compound & method & linear thermal expansion coefficient [10⁻⁶/K] \\
\hline
Ta2Be17 (mean, 80-1800 F, 300 to 1255 K) & experiment & 14 \\
Be3Al2Si6O18 (beryl (emerald), in the basal plane, 273 to 358 K) & experiment & 1 \\